Laboratory data

Experiment gives Fe3C a Curie temperature of 487 K.